By experiment, one obtains for PtIn2 (cubic) a unit cell of a = 6.366 Å.